Values from experiment

VC (298 K) | lab-measured | formation enthalpy -100.83 kJ/mol
C (Fd-3m, diamond, relative to graphite, 298 K) | lab-measured | formation enthalpy 1.8962 kJ/mol
GaI3 (orthorhombic, 298 K) | lab-measured | formation enthalpy -239.3 kJ/mol
Fe3Si (Fm-3m, DO3) | lab-measured | formation enthalpy -75.3 kJ/mol